CuI
Band gap: 3.0 eV

VI3
Band gap: 0.7 eV